{"formula": "ZnGa2Se4 (tetragonal, calculated from measured lattice constants)", "source": "experimental", "density [g/cm³]": 5.215}
{"formula": "Mn3Al2(SiO4)3 (spessartine)", "source": "experimental", "density [g/cm³]": 4.15}
{"formula": "ZnO (P63mc, wurtzite, theoretical density from crystal structure)", "source": "experimental", "density [g/cm³]": 5.606}
{"formula": "KBr (Fm-3m, rock salt, X-ray density, 298 K)", "source": "experimental", "density [g/cm³]": 2.744}